Measured properties

Measurements on Ni (dilute solution, for Co, 1123 to 1533 K) yield an activation energy of diffusion of 2.99 eV. Measurements on Nb (for N, 323 to 2273 K) yield an activation energy of diffusion of 1.6739 eV. By experiment, one obtains for NaAlSi3O8 (albite, diffusion normal to (001), 1% K-feldspar component, for Sr, 948 to 1298 K) an activation energy of diffusion of 2.3216 eV. By experiment, one obtains for Ge (intrinsic diffusion, low P concentration, for P, 873 to 1193 K) an activation energy of diffusion of 2.85 eV. By experiment, one obtains for GaAs (high arsenic vapour pressure, where pressure dependence saturates, for S) an activation energy of diffusion of 2.6 eV. Measurements on Cu (impurity diffusion, for Au) yield an activation energy of diffusion of 2.2 eV. Measurements on Al (fcc, self-diffusion, for Al) yield an activation energy of diffusion of 1.4717 eV. By experiment, one obtains for Ag (vacancy-assisted, for Ag, 1073 K) an activation energy of diffusion of 1.9 eV. By experiment, one obtains for CdTe (self-diffusion, independent of Cd pressure, for Cd, 973 to 1273 K) an activation energy of diffusion of 2.07 eV. By experiment, one obtains for Hg0.8Cd0.2Te (for Au, 473 to 773 K) an activation energy of diffusion of 0.4 eV. By experiment, one obtains for Ti (Im-3m, β, below about 1200 C, for Mo) an activation energy of diffusion of 1.4397 eV. Measurements on NaCl (extrinsic, low-temperature range, for Cl) yield an activation energy of diffusion of 1.67 eV.